Measurements on Al (bulk value, 298 K) yield a Young's modulus of 69 GPa.
By experiment, one obtains for ZnSe a Young's modulus of 69 GPa.
Measurements on ZnS (F-43m, zincblende) yield a Young's modulus of 82 GPa.
By experiment, one obtains for SiO2 (amorphous, typical value) a Young's modulus of 69 GPa.
By experiment, one obtains for Mo (773 K) a Young's modulus of 285 GPa.
Measurements on NaF yield a Young's modulus of 76 GPa.
Measurements on Cu (polycrystal, commercially pure C11000, 422 K) yield a Young's modulus of 106 GPa.
By experiment, one obtains for Cu (Fm-3m, polycrystal, fcc, tough-pitch copper, hard temper) a Young's modulus of 118 GPa.